formula	hyperfine field (lab-measured) [kOe]
Ni (average field, sign negative, for Ni)	76
Fe89Zr11 (amorphous, average of field distribution, melt-spun, zero applied field, for Fe, 95 K)	197
Eu1.5Y0.5PdSi3 (powder, R1 site, for Eu, 2 K)	379
Pd (dilute 57Fe impurity, about 50 ppm Fe, saturation value in applied field, for Fe)	295